Laboratory data

According to lab measurements, La0.5Ca0.5MnO3 (Pnma, kinetically arrested ferromagnetic phase, field-cooled in 7 T, for Mn, 9 K) has an ordered moment of 4.16 μB.